Task: give the experimental result for LuFeO3 (Pnma, distorted perovskite, slightly canted, weak net moment).
Answer: magnetic order antiferromagnetic